Experiment gives LaOFeAs (orthorhombic, 4 K) a unit cell of a = 5.71 Å, b = 5.682 Å, c = 8.726 Å.
Experiments find that GeSe0.5Te0.5 (cubic, 653 K) has a unit cell of a = 5.869 Å.
Experiments find that NH4ClO2 (P-421m, tetragonal, 297 K) has a unit cell of a = 6.362 Å, c = 3.823 Å.
Experiment gives TbVO4 (I41/amd, zircon) a unit cell of a = 7.179 Å, c = 6.324 Å.
Experiment gives SeOBr2 (monoclinic) a unit cell of a = 8.25 Å, b = 4.389 Å, c = 12.722 Å.
Experiments find that Ni6Co2(CO3)(OH)16(H2O)4 (comblainite) has a unit cell of a = 3.038 Å, c = 22.79 Å.
Experiment gives YBaSrCu3O7.03 a unit cell of a = 3.852 Å, b = 3.788 Å, c = 11.552 Å.
Experiments find that W2C (hexagonal close-packed, L'3) has a unit cell of a = 2.98 Å, c = 4.71 Å.